Measured properties

AgI (α, for I) was studied experimentally, and its diffusion prefactor D0 equals 0.000441 cm²/s.
ZrN (Fm-3m, polycrystal, rock-salt, chemical diffusion, for N, 1533 to 1993 K) was studied experimentally, and its diffusion prefactor D0 equals 0.017 cm²/s.
As measured, Zr (Im-3m, polycrystal, β, for Rb, 1153 to 1303 K) is found to have a diffusion prefactor D0 of 0.00088 cm²/s.
As measured, Co0.1Fe0.9 (fcc, interdiffusion, for Co-Fe, 1273 to 1673 K) is found to have a diffusion prefactor D0 of 0.0015 cm²/s.
As measured, Si (self-diffusion, intrinsic Si, above 1050 C, for Si) is found to have a diffusion prefactor D0 of 1500 cm²/s.
As measured, Ta (Im-3m, bcc, above 270 K, for H) is found to have a diffusion prefactor D0 of 0.00044 cm²/s.
Ag0.9745Sn0.0255 (for Ag, 973 to 1123 K) was studied experimentally, and its diffusion prefactor D0 equals 0.2 cm²/s.
As measured, Al (for Cu) is found to have a diffusion prefactor D0 of 0.137 cm²/s.